{"formula": "Al2O3 (R-3c, corundum, average specific gravity)", "source": "experimental", "density [g/cm³]": 4.02}